Forbidden gap
- PbBr2: 4.23 eV
- KPb2Br5: 4.12 eV
- TlPbI3: 2.3 eV
- PbTb2Te4: 0.49 eV
- Pb9As4S15: 1.6 eV
- PbTl2: 0 eV